Experimental results

Experiment gives MnBr2 (for Mn) an effective paramagnetic moment of 5.8 μB.

Experiment gives Ni0.25Mg0.75Al2O4 (Fd-3m, powder, spinel, quenched from 1673 K, for Ni) an effective paramagnetic moment of 3.2 μB.

Experiments find that CoF3(H2O)3.5 (from Curie-Weiss fit, for Co) has an effective paramagnetic moment of 4.5 μB.

Experiments find that Pb0.9894Gd0.0106Te (Gd content set from room-temperature susceptibility assuming spin 7/2, for Gd) has an effective paramagnetic moment of 8 μB.

Experiments find that CoRh2S4 (spinel, Curie-Weiss fit, 450-800 K, for Co) has an effective paramagnetic moment of 4.3 μB.

Experiments find that Os(NH3)5BrI2 (for Os, 298 K) has an effective paramagnetic moment of 1.6 μB.

Experiment gives Fe3Ge (Pm-3m, cubic L1_2 (ε1), for Fe) an effective paramagnetic moment of 3.6 μB.

Experiments find that OsI3 (amorphous, for Os, 298 K) has an effective paramagnetic moment of 1.8 μB.

Experiment gives K2FeO4 (for Fe) an effective paramagnetic moment of 3.1 μB.

Experiment gives Co3O4 (normal spinel, per Co2+ ion on A-site, bulk, for Co) an effective paramagnetic moment of 4.1 μB.

Experiments find that Mn(OH)2 (P-3m1, pyrochroite, for Mn) has an effective paramagnetic moment of 5.8 μB.

Experiment gives YbRh2(Si0.95Ge0.05)2 (Curie-Weiss fit below 0.3 K, approximate, nominal Ge content, for Yb) an effective paramagnetic moment of 1.4 μB.